Laboratory data

compound	quadrupole splitting (experimental) [mm/s]
Mg0.914Fe0.076Al1.999O4 (Fd-3m, spinel, Fe2+, larger-splitting doublet; quenched from 1000 C, for Fe, 160 K)	2.58
BaFe12O19 (powder, hexaferrite, 2a site, magnetic sextet, for Fe, 300 K)	0.09
Cs2(AuBr2)(AuI4) (powder, Au(III) site, for Au, 16 K)	1.42
CoFeF5(H2O)2 (Fe3+ site, for Fe, 77 K)	0.54
Ca1.1Ti0.8Fe0.1O3 (perovskite, octahedral Fe3+, for Fe, 298 K)	0.34
Cs3Pt(SnF3)5 (for Sn, 95 K)	1.78
CaLaBaCu2.79Fe0.21O7 (P4/mmm, doublet F/C, Fe at Cu(2) site, for Fe, 298 K)	0.45
Fe1.75Cr1.25O4 (Fd-3m, spinel, tetrahedral Fe2+, for Fe, 298 K)	0.35
MnFe2(PO4)2(OH)2(H2O)6 (manganostrunzite, Fe3+, Fe(1) site, for Fe, 298 K)	0.79
Sr0.7Nd0.3Fe11.7Co0.3O19 (P63/mmc, powder, magnetoplumbite, 12k site, for Fe, 298 K)	0.39
Ba2FeO4 (for Fe, 85 K)	0.36
FeCrO3 (R-3c, polycrystal, corundum, doublet component, for Fe, 300 K)	0.36
FeOOH (β (akaganéite), octahedral Fe3+, 39% component, for Fe, 298 K)	0.95
Al5Fe2 (for Fe)	0.46
FeOOH (lepidocrocite, mineral in coal, for Fe, 298 K)	0.65
Gd3Fe62B14 (subspectrum Fe4, site not assigned, magnetically split, for Fe, 300 K)	0.02
Fe6(OH)12SO4(H2O)8 (P-3m1, green rust GR2(SO4), Fe(II) site; about 8 H2O, for Fe, 77 K)	2.88
Fe1.05Te (Fe1 sites in second shell around excess Fe2 (Fe1/2), four-doublet fit, for Fe, 298 K)	0.292
CsTeF5 (for Te, 80 K)	5.85
FePS3 (C2/m, monoclinic, for Fe, 5 K)	1.67
Mg0.676Fe0.521Al1.773Ti0.018O4 (Fd-3m, spinel, Fe2+, from a fitted continuous distribution of splittings, for Fe, 150 K)	2.43
Mg0.782Fe1.218SiO4 (olivine, for Fe)	2.9
Fe2TiO5 (pseudobrookite, octahedral Fe3+, 54% component, for Fe, 298 K)	0.52
Er1.181Fe4B4 (for Fe, 300 K)	0.548
NpFe2 (for Np, 4.2 K)	2.8
IrF6 (73-keV transition of 193Ir, for Ir)	0.42
FeF3(H2O)0.33 (Cmcm, hexagonal tungsten bronze, paramagnetic range, for Fe)	0.64
Al65Cu20Fe15 (Pm-3m, film, CsCl structure, effective value, sputtered and annealed at 420 C, for Fe, 298 K)	0.41
CaLaBa(Cu0.93Fe0.07)3O7 (P4/mmm, polycrystal, tetragonal, species C, chain site square pyramid, aged 12 years, for Fe, 298 K)	1.17
Ag3Fe(CN)6 (for Fe, 298 K)	0.76
Mg0.91Fe0.09SiO3 (perovskite, Fe2+ at 8-12 coordinated site, for Fe, 298 K)	1.77
SnCl2(H2O)2 (for Sn)	1.15